Laboratory data

Q: What Young's modulus has been measured for AlN (ceramic, hot isostatically pressed)?
A: 320 GPa.

Task: give the experimental result for C (amorphous, film, diamond-like carbon, hydrogen-free DLC, deposited at 1e-1 Pa).
Answer: Young's modulus 450 GPa

Q: What Young's modulus has been measured for Si3N4 (ceramic, hot-pressed whisker-free matrix)?
A: 335 GPa.

Task: give the experimental result for BN (ceramic, hexagonal, hot-pressed, parallel to pressing direction, 623 K).
Answer: Young's modulus 55.2 GPa

Q: What Young's modulus has been measured for Cr (electrodeposited tube, annealed 1 h at 1200 C, approximate)?
A: 235.36 GPa.

Q: What Young's modulus has been measured for Fe2B (tetragonal)?
A: 300 GPa.

Task: give the experimental result for Cu (polycrystal, commercial-purity wrought copper (Cu-ETP/Cu-FRHC), 293 K).
Answer: Young's modulus 130 GPa

Q: What Young's modulus has been measured for SiC (ceramic, sintered engineering ceramic, bending, 298 K)?
A: 345 GPa.

Task: give the experimental result for TiB2 (P6/mmm, hexagonal, orientation average from single-crystal elastic constants).
Answer: Young's modulus 549 GPa

Q: What Young's modulus has been measured for C (diamond, 298 K)?
A: 1120 GPa.

Q: What Young's modulus has been measured for Cu (fcc)?
A: 126 GPa.

Task: give the experimental result for Bi (approximate).
Answer: Young's modulus 34 GPa